Values from experiment

By experiment, one obtains for PCl3 a melting point of 180 K.